Experimental results

Experiment gives Sc (P63/mmc, hcp, standard enthalpy of atomization, 298 K) a cohesive energy of 378 kJ/mol.

Experiments find that Cs (atomisation enthalpy at 298.15 K, 298 K) has a cohesive energy of 76.1 kJ/mol.

Experiment gives Sr (standard enthalpy of atomization, 298 K) a cohesive energy of 164 kJ/mol.

Experiments find that Pt (ccp, atomization enthalpy at 298.15 K, not 0 K, 298.15 K) has a cohesive energy of 565.7 kJ/mol.